Values from experiment

Sn (optical dielectric constant, semiconducting tin) | measured | electronic permittivity 24
Na0.76Ca0.24Al1.24Si2.76O8 (plagioclase, at optical frequencies, natural sample) | measured | electronic permittivity 2.39
ZnO (P63mc, wurtzite, square of refractive index, 300 K) | measured | electronic permittivity 3.73
SiO2 (α, in the basal plane) | measured | electronic permittivity 2.356
Ga2O3 | measured | electronic permittivity 3.61
CdP2 (tetragonal, in the basal plane, 300 K) | measured | electronic permittivity 8.1
SiO2 (α-quartz, along c) | measured | electronic permittivity 2.383